Values from experiment

GaAs (approximate; depends on GaAs orientation and deposition, with ScAs) | experimental | Schottky barrier for electrons 0.81 eV
Si ((111) face, effective zero-bias barrier, (7x7) reconstructed interface, ideality factor 1.05, with Ag, 298 K) | experimental | Schottky barrier for electrons 0.69 eV
SiC (film, 4H, n-type epilayer, zero bias, approximate value for all samples, with Ni, 298 K) | experimental | Schottky barrier for electrons 1.6 eV
Si (with Pt, 300 K) | experimental | Schottky barrier for electrons 0.9 eV
Si ((111) face, n-type, polycrystalline NiSi2, with NiSi2) | experimental | Schottky barrier for electrons 0.66 eV
Si (n-type Si, with IrSi3) | experimental | Schottky barrier for electrons 0.94 eV
GaAs ((110) face, n-type, atomically clean surface, with W, 300 K) | experimental | Schottky barrier for electrons 0.8 eV
SiC (P63mc, (000-1) face, 6H, n-type, C-face, as-deposited sputtered contact, with TaSi2) | experimental | Schottky barrier for electrons 1.8 eV
Si (n-type, low doping, with PtSi) | experimental | Schottky barrier for electrons 0.87 eV
SiC (P63mc, (0001) face, 6H, n-type, Si-face, as-deposited sputtered contact, with MoSi2) | experimental | Schottky barrier for electrons 1 eV
Si (n-type Si, with VSi2) | experimental | Schottky barrier for electrons 0.65 eV
SiC (4H, highest reported value, with Au) | experimental | Schottky barrier for electrons 1.7 eV
Ga2O3 (β, with Au) | experimental | Schottky barrier for electrons 1.4 eV
Si ((111) face, n-type, type B epitaxial NiSi2, flat-band value, with NiSi2) | experimental | Schottky barrier for electrons 0.79 eV
SiO2 (amorphous, film, metal Fermi level to oxide conduction band edge, with Ag) | experimental | Schottky barrier for electrons 4.2 eV
GaAs ((110) face, n-type, clean surface, with Be) | experimental | Schottky barrier for electrons 0.81 eV